Laboratory data

Q: What superconducting temperature has been measured for V3Pb?
A: 3.7 K.

Task: give the experimental result for Tl2Ba2CaCu2O8 (ceramic, Tl-2212, laminated tape-cast sintered bar).
Answer: superconducting temperature 108 K